Experimental results

Researchers measured Mo2B5 (theoretical density from lattice) and found that its density is 7.5 g/cm³.
When Mg3Al2Si3O12 (pyrope) is measured, the density is 3.6 g/cm³.
When Hg (solid, solid at melting point, 234.28 K) is measured, the density is 14 g/cm³.
Researchers measured La(Co0.67Sb0.33)O3 (perovskite-type) and found that its density is 7.2 g/cm³.
When Ti (P63/mmc, hcp) is measured, the density is 4.5 g/cm³.
When Cu0.773Zn0.139Al0.088 (polycrystal, α, extruded bar, composition converted from weight percent, Zn as balance) is measured, the density is 8.1 g/cm³.
When Cu5FeS4 (hi-bornite, cubic, natural mineral, 513 K) is measured, the density is 5 g/cm³.
Researchers measured Ge (diamond cubic) and found that its density is 5.4 g/cm³.
Researchers measured K2ZrSi2O7 (khibinskite, natural mineral) and found that its density is 3.4 g/cm³.
When Se (P21/c, γ-Se8 (monoclinic), X-ray density, 293 K) is measured, the density is 4.3 g/cm³.
When MnCl2 (scacchite) is measured, the density is 3 g/cm³.
Researchers measured LiYb(WO4)2 (P2/c, X-ray density) and found that its density is 7.9 g/cm³.
When Ga3Pb2F3(Te6F2O16) (tetragonal, calculated from X-ray cell) is measured, the density is 6.4 g/cm³.
Researchers measured Al2O3 (R-3c, α, theoretical (fully dense)) and found that its density is 4 g/cm³.
Researchers measured Al (polycrystal, commercial-purity 1100) and found that its density is 2.7 g/cm³.
When YB2 (P6/mmm, AlB2 type, calculated from the unit cell) is measured, the density is 5 g/cm³.
Researchers measured Ni (average specific gravity) and found that its density is 8.9 g/cm³.
Researchers measured LiN3 (C2/m, monoclinic) and found that its density is 1.8 g/cm³.
Researchers measured S (P212121, S18) and found that its density is 2.1 g/cm³.
Researchers measured Li2Se (Fm-3m, fluorite) and found that its density is 2.8 g/cm³.
When AlPO4(H2O)2 (variscite, specific gravity of mineral) is measured, the density is 2.5 g/cm³.
Researchers measured RaSO4 and found that its density is 5.8 g/cm³.
Researchers measured Ca4(Si3O8)(OH)2F2(H2O)2 (zeophyllite, triclinic) and found that its density is 2.8 g/cm³.
When Ca2MgSi2O7 (akermanite, given as relative density) is measured, the density is 3 g/cm³.